composition, source, size of the valence band offset [eV]
"SiO2 (amorphous, film, with Si, Si's edge is higher)", measured, 4.2